Experimental results

By experiment, one obtains for Ge (Fd-3m, diamond cubic, 0 K) a static permittivity of 15.8.
By experiment, one obtains for LiNbO3 (unclamped, congruent, undoped, along c, 298 K) a static permittivity of 35.
Measurements on Ni(NH4)2(SO4)2(H2O)6 (along a) yield a static permittivity of 6.76.
Measurements on Ba3ZnTa2O9 (ceramic, microwave, sintered 1650 C 2 h, density 7.92 g/cm3) yield a static permittivity of 30.2.
By experiment, one obtains for Al2O3 (film, PE-ALD film on 5 nm thermal SiO2 on 4H-SiC, 298 K) a static permittivity of 8.4.
By experiment, one obtains for SiO2 (amorphous, film, wet thermal oxidation, at 1 MHz) a static permittivity of 3.82.
By experiment, one obtains for PbZr0.54Ti0.46O3 (film, doped with 2 at% Nb, sputtered on Pt(111)/Ti/SiO2/Si) a static permittivity of 1100.
By experiment, one obtains for K3Li2Ta2.3Nb2.7O15 (tetragonal tungsten bronze, along c, 298 K) a static permittivity of 356.
Measurements on Dy2O3 (gate dielectric) yield a static permittivity of 14.
Measurements on SrZrO3 (ceramic) yield a static permittivity of 26.5.
Measurements on GdScO3 (orthorhombic, along b) yield a static permittivity of 19.
Measurements on AlN (P63mc, film, wurtzite, c-axis-textured thin film, along c) yield a static permittivity of 11.